Values from experiment

- Mg3Al2Si3O12 (pyrope, 298 K): volume thermal expansion coefficient (measured) 24.7 10⁻⁶/K
- Au (298 K): volume thermal expansion coefficient (measured) 42.7 10⁻⁶/K
- Mn3Al2(SiO4)3 (spessartine, 293 to 673 K): volume thermal expansion coefficient (measured) 24.7 10⁻⁶/K
- Ca3Al2Si3O12 (grossular): volume thermal expansion coefficient (measured) 27.7 10⁻⁶/K
- Be: volume thermal expansion coefficient (measured) 36.9 10⁻⁶/K
- CrO2 (P42/mnm, rutile, 643 K): volume thermal expansion coefficient (measured) 26.9 10⁻⁶/K
- Ga (Cmce, orthorhombic, 273 to 302.9 K): volume thermal expansion coefficient (measured) 58 10⁻⁶/K
- RuO2 (P42/mnm, rutile, 298 K): volume thermal expansion coefficient (measured) 12.4 10⁻⁶/K